Laboratory data

## Na (Im-3m, bcc, low-temperature limit, calorimetric)
Experimental results
Debye temperature: 153 K

## Sn (Fd-3m, α, diamond structure)
Experimental results
Debye temperature: 230 K

## NaCl (calorimetric)
Experimental results
Debye temperature: 275 K

## Cr (calorimetric)
Experimental results
Debye temperature: 486 K

## MgO (elastic, 1800 K)
Experimental results
Debye temperature: 811 K

## Ni (from liquid-helium-range heat capacity, calorimetric)
Experimental results
Debye temperature: 450 K

## Al (Fm-3m, fcc, low-temperature value, electronic part subtracted, calorimetric)
Experimental results
Debye temperature: 423 K

## Rh
Experimental results
Debye temperature: 360 K